By experiment, one obtains for Ag3AuSe2 (fischesserite) a unit cell of a = 9.967 Å.
By experiment, one obtains for NiNb4Se8 (P63/mmc, powder, Co1/4NbSe2 type) a unit cell of c = 12.419 Å.
Measurements on NiPt (tP4) yield a unit cell of a = 3.83 Å.
By experiment, one obtains for TaSe2 (3R) a unit cell of c = 19.21 Å.
By experiment, one obtains for HgBa2Ca2Cu3O8 (P4/mmm, Hg-1223) a unit cell of a = 3.85 Å, c = 15.95 Å.
By experiment, one obtains for Ba((UO2)3(SeO3)2O2)(H2O)3 (guilleminite) a unit cell of a = 7.084 Å, b = 7.293 Å, c = 16.881 Å.
By experiment, one obtains for SrFe12O19 (M-type) a unit cell of a = 5.884 Å, c = 23.063 Å.
By experiment, one obtains for NbP (β) a unit cell of a = 3.34 Å, c = 11.408 Å.
Measurements on (NH4)3Rh(NO2)6 (J2_1 or related cubic structure) yield a unit cell of a = 10.93 Å.
Measurements on Mg6Mn2(CO3)(OH)16(H2O)4 (desautelsite) yield a unit cell of a = 3.114 Å, c = 23.39 Å.
By experiment, one obtains for CaMnFe(PO4)2(OH)(H2O)4 (manganosegelerite) a unit cell of a = 14.89 Å, b = 18.79 Å.
Measurements on Mg2Si2O6 (clinoenstatite) yield a unit cell of a = 9.626 Å, b = 8.825 Å, c = 5.188 Å.
By experiment, one obtains for Be2Fe (P63/mmc, C14 (MgZn2 type)) a unit cell of a = 4.212 Å, c = 6.853 Å.
Measurements on Ba6Ce2Au4Si42 (Pm-3n, type-I clathrate, 298 K) yield a unit cell of a = 10.42 Å.
By experiment, one obtains for PbSO4 (barite type (anglesite), Pbnm setting) a unit cell of a = 6.959 Å, b = 8.482 Å, c = 5.398 Å.
By experiment, one obtains for Mo2C (hexagonal α-Mo2C) a unit cell of a = 3.012 Å, c = 4.735 Å.
Measurements on (NH4)2H6CeMo12O42(H2O)12 (R-3, hexagonal axes) yield a unit cell of a = 13.34 Å, c = 21.8 Å.
By experiment, one obtains for Ba(In0.5Sb0.5)O3 ((NH4)3FeF6 type ordered perovskite) a unit cell of a = 8.269 Å.
By experiment, one obtains for Mg2Ge (Fm-3m, powder, CaF2 type) a unit cell of a = 6.364 Å.
By experiment, one obtains for Fe2O3 (Ia-3, film, β, bixbyite) a unit cell of a = 9.393 Å.
Measurements on RbHg(NO2)3 (perovskite, cubic or pseudocubic cell) yield a unit cell of a = 5.45 Å.
Measurements on Re (hcp, 293 K) yield a unit cell of a = 2.761 Å, c = 4.458 Å.
By experiment, one obtains for Li0.5Fe0.75Ga1.75O4 (spinel) a unit cell of a = 8.262 Å.
Measurements on CsCl0.9Br0.1 (Fm-3m, Fm3m (rock-salt), 833 K) yield a unit cell of a = 7.032 Å.
By experiment, one obtains for Na2ZnSn2S6 (orthorhombic) a unit cell of c = 7.285 Å.
By experiment, one obtains for Ba(UO2)3(OH)4(SeO3)2(H2O)3 (guilleminite) a unit cell of a = 7.25 Å, b = 16.84 Å, c = 7.08 Å.
By experiment, one obtains for Zn0.78Cd0.22Se0.95Te0.05 (film, epitaxial layer, 298 K) a unit cell of a = 5.758 Å.
By experiment, one obtains for Al4.538Si1.462O9.731 (mullite, 27.52 wt% SiO2, grown from melt) a unit cell of a = 7.555 Å.
By experiment, one obtains for Li2MnSnSe4 (orthorhombic) a unit cell of a = 8.383 Å, b = 7.16 Å, c = 6.751 Å.
By experiment, one obtains for GdCo3B2 (P6/mmm, 298 K) a unit cell of a = 5.056 Å.
By experiment, one obtains for Cr3B4 (orthorhombic) a unit cell of a = 2.986 Å, b = 13.02 Å, c = 2.952 Å.
By experiment, one obtains for SnSe (film, orthorhombic, vacuum evaporated, Sn:Se = 1:0.96) a unit cell of a = 11.47 Å, b = 4.152 Å, c = 4.439 Å.